{"formula": "BaZrO3 (Pm-3m, cubic perovskite)", "source": "measured", "unit cell": "a = 4.199 Å"}
{"formula": "Na0.32ZrS2 (powder)", "source": "measured", "unit cell": "a = 3.64 Å, c = 39.84 Å"}
{"formula": "H0.7Ti1.825O4 (powder, lepidocrocite type, stored at 70% relative humidity, interlayer H3O+)", "source": "measured", "unit cell": "b = 18.7 Å, c = 3 Å"}
{"formula": "NiS (P63/mmc, powder, β, NiAs type, quenched from 600 °C)", "source": "measured", "unit cell": "a = 3.443 Å, c = 5.362 Å"}